## Mg0.955Co0.045O (powder, 294 K)
Experimental results
unit cell: a = 4.214 Å